{"formula": "PbMoO4 (at 1.6 kHz, in the basal plane, 297.5 K)", "source": "measured", "static permittivity": 34}
{"formula": "AgBr (293 K)", "source": "measured", "static permittivity": 12}
{"formula": "Ba8Nb4Ti3O24 (ceramic, microwave frequency)", "source": "measured", "static permittivity": 44}
{"formula": "BeO (ceramic, at 1 MHz, 298 K)", "source": "measured", "static permittivity": 5.8}